Task: give the experimental result for Al2SiO5 (Pnma, at 589 nm, sillimanite, least principal value).
Answer: refractive index 1.7

Q: What refractive index has been measured for KAlSiO4 (at 589 nm, kaliophyllite, in the basal plane)?
A: 1.5.

Task: give the experimental result for CaSO4(H2O)0.5 (C2, at 589 nm, hemihydrate, monoclinic, greatest principal value).
Answer: refractive index 1.6

Task: give the experimental result for CsH2AsO4 (at 694 nm, along c, 293 K).
Answer: refractive index 1.5